LiNbO3 (R3c) | measured | elastic constant C33 242.4 GPa